| formula | band gap [eV], measured |
|---|---|
| PbTe (direct) | 0.3 |
| GaP (indirect (Δ), 300 K) | 2.3 |
| CdS (wurtzite, direct, 300 K) | 2.5 |
| BaGa2GeS6 (trigonal) | 3.3 |
| CdS (direct) | 2.6 |
| CdSe (film, hexagonal, polycrystalline electrodeposited film, nanosphere morphology) | 1.8 |
| Sm2GeSe5 (compound's existence disputed by later work) | 2.0 |
| In2S3 (film, n-type) | 2.1 |
| GaP (indirect (X minimum), extrapolated to 0 K, 0 K) | 2.4 |
| CdTe (bulk (large) crystals) | 1.5 |
| Ga2O3 (β, bulk sample, REELS) | 4.6 |
| GaN (direct, at low temperature) | 3.5 |
| Cu2S (chalcocite, direct) | 1.2 |
| Al2O3 (R-3c, sapphire, perpendicular orientation) | 8.9 |
| InN (approximate, revised value) | 0.7 |
| PbFe12O19 | 2.3 |
| AlSb (F-43m, zincblende, 300 K) | 1.5 |
| CuGaSe2 (lowest of three transitions, quantum efficiency spectrum) | 1.7 |
| ZnS (wurtzite, direct, 300 K) | 3.8 |
| AgGaS2 (I-42d, chalcopyrite, 300 K) | 2.7 |
| InAs (film, direct; epitaxial single crystal on (100) GaAs, n = 1e17-1e18 cm-3, electroreflectance, 300 K) | 0.3 |
| CuInS2 | 1.6 |
| CaF2 (Fm-3m, fluorite) | 12.0 |
| Si (indirect, optical absorption, 298 K) | 1.1 |
| CuBr (298 K) | 2.9 |
| TiO2 (I41/amd, anatase, along c) | 3.5 |
| In0.53Al0.11Ga0.36As (300 K) | 0.9 |
| CuBr (direct, 300 K) | 2.9 |
| ZnS (Ag-activated phosphor host) | 3.8 |
| Nb2O5 (approximate) | 3.4 |
| P (Cmce, black phosphorus, approximate value) | 0.3 |
| GaAs (F-43m, zincblende, direct, extrapolated from exciton series, exciton absorption spectrum, 1.2 K) | 1.5 |